Experiments find that Ag3AsS3 (proustite, isotropic average, 298 K) has a shear modulus of 11 GPa.
Experiments find that Se has a shear modulus of 9 GPa.
Experiment gives MgO (ceramic, typical, dense ceramic) a shear modulus of 124 GPa.
Experiments find that Pt (annealed) has a shear modulus of 60.9 GPa.
Experiments find that SiO2 (amorphous, silica glass) has a shear modulus of 31.2 GPa.
Experiment gives C (Fd-3m, diamond) a shear modulus of 534.3 GPa.
Experiments find that LiCl (Fm-3m, rock salt, Hill average of single-crystal constants, 295 K) has a shear modulus of 19.26 GPa.
Experiment gives Pu a shear modulus of 43.7 GPa.
Experiment gives Fe (α, 293 K) a shear modulus of 82 GPa.
Experiment gives Pt (Fm-3m, (111) face, fcc, single-crystal shear modulus for slip in the {111} plane, not polycrystal average) a shear modulus of 57.5 GPa.
Experiments find that Cu (rolled) has a shear modulus of 42.4 GPa.
Experiments find that CaF2 (fluorite) has a shear modulus of 42.5 GPa.
Experiments find that Au (approximate value) has a shear modulus of 27 GPa.
Experiment gives TiO2 (P42/mnm, rutile) a shear modulus of 90 GPa.
Experiments find that Ag (approximate) has a shear modulus of 28 GPa.
Experiments find that Si (Fd-3m, diamond, equals (C11-C12)/2) has a shear modulus of 50.85 GPa.
Experiments find that Al (polycrystal, cast, pure) has a shear modulus of 25.5 GPa.
Experiment gives W (Im-3m, bcc) a shear modulus of 149 GPa.
Experiment gives Hf (P63/mmc, hcp) a shear modulus of 53 GPa.
Experiment gives KI (Fm-3m, polycrystal, NaCl structure, Voigt-Reuss-Hill average of single-crystal constants, 298 K) a shear modulus of 5.96 GPa.
Experiments find that Ni (99.7% purity, 673 K) has a shear modulus of 70.61 GPa.
Experiment gives P2O5 (amorphous) a shear modulus of 12.1 GPa.
Experiments find that La2SrAl2O7 has a shear modulus of 100 GPa.
Experiments find that Mg1.8Fe0.2SiO4 (Fd-3m, ringwoodite, anhydrous) has a shear modulus of 120 GPa.
Experiments find that W (along [100]) has a shear modulus of 151.9 GPa.
Experiment gives Sb (R-3m, A7) a shear modulus of 21.67 GPa.
Experiments find that Mn has a shear modulus of 79.4 GPa.
Experiment gives Cu0.706Zn0.294 (polycrystal, 70-30 brass by weight) a shear modulus of 41.38 GPa.
Experiments find that SrF2 has a shear modulus of 35 GPa.
Experiments find that GeS2 (amorphous) has a shear modulus of 8.9 GPa.
Experiments find that NaCl0.37Br0.63 (Fm-3m, rock salt, Hill average from single-crystal elastic constants, 300 K) has a shear modulus of 12.41 GPa.
Experiments find that Y has a shear modulus of 25.5 GPa.